Researchers measured Sb2S2O (kermesite) and found that its density is 4.5 g/cm³. Researchers measured ScF3 and found that its density is 2.5 g/cm³. Researchers measured W0.742Re0.258 and found that its density is 19.66 g/cm³. When SrCO3 (Pnma, strontianite) is measured, the density is 3.8 g/cm³. Researchers measured ThTi2O6 (C2/m, β, brannerite, from lattice constants) and found that its density is 6.08 g/cm³. When BaCl2 is measured, the density is 3.86 g/cm³. Researchers measured SrCO3 (strontianite, specific gravity) and found that its density is 3.7 g/cm³. Researchers measured Cr3C2 (288 to 298 K) and found that its density is 6.68 g/cm³. When (NH4)2SO3(H2O) (listed as specific gravity) is measured, the density is 1.41 g/cm³. Researchers measured Al (polycrystal, commercially pure, hard-worked) and found that its density is 2.7 g/cm³. When Na2B4O7(H2O)10 (borax, listed as specific gravity) is measured, the density is 1.7 g/cm³. When SrF2 (293 K) is measured, the density is 4.24 g/cm³. Researchers measured UB2 and found that its density is 12.82 g/cm³. Researchers measured MgO (Fm-3m, periclase, calculated from unit cell) and found that its density is 3.581 g/cm³. Researchers measured Ba7Al4Sb9 (orthorhombic, X-ray density) and found that its density is 5.14 g/cm³. When Mn (δ, body-centered cubic, 1416 K) is measured, the density is 6.28 g/cm³. When PuO2 (cubic) is measured, the density is 11.46 g/cm³. When Pu (298 K) is measured, the density is 19.6 g/cm³. When U (orthorhombic, theoretical (X-ray) density, 298 K) is measured, the density is 19.06 g/cm³. Researchers measured MnFe2O4 (Fd-3m, spinel) and found that its density is 5.03 g/cm³. Researchers measured K42Al42Si76O236(H2O)107 (zeolite W) and found that its density is 2.18 g/cm³. Researchers measured AlN (ceramic, substrate ceramic, apparent density) and found that its density is 3.3 g/cm³. When Fe3O4 (magnetite, given as specific gravity) is measured, the density is 5.18 g/cm³. Researchers measured RhSi (cubic) and found that its density is 8.513 g/cm³. When NaAlSi2O6 (C2/c, jadeite, approximate average specific gravity of gem material) is measured, the density is 3.33 g/cm³. Researchers measured RuO2 and found that its density is 7.06 g/cm³. When K3Rh(NO2)6 (Fm-3) is measured, the density is 2.744 g/cm³. When Sb2O3 (Fd-3m, senarmontite) is measured, the density is 5.58 g/cm³. When LuF3 is measured, the density is 8.44 g/cm³. When Ru (573 K) is measured, the density is 12.295 g/cm³. Researchers measured HgTe (cubic, 290 K) and found that its density is 8.079 g/cm³. When Nd2Pb(SiSe4)2 (trigonal, calculated from X-ray cell) is measured, the density is 5.69 g/cm³.